Laboratory data

According to lab measurements, Ti (commercial purity, 323 K) has a heat capacity of 25.3 J/(mol K).
In the laboratory, AgNO3 (298 K) shows a heat capacity of 85 J/(mol K).
In the laboratory, Bi (rhombohedral, 293 K) shows a heat capacity of 26.3 J/(mol K).
In the laboratory, Ca(NO3)2(H2O)4 shows a heat capacity of 344 J/(mol K).